Laboratory data

Bi (effective value at T near half the Debye temperature, calorimetric) | lab-measured | Debye temperature 120 K
Ti0.97Rh0.03 (cubic, calorimetric) | lab-measured | Debye temperature 379 K
LiTaO3 (R3c, tantalum-rich crystal, elastic) | lab-measured | Debye temperature 504 K
CsAl(SO4)2(H2O)12 (cubic, Hill average of room-temperature constants, elastic, 298 K) | lab-measured | Debye temperature 315.2 K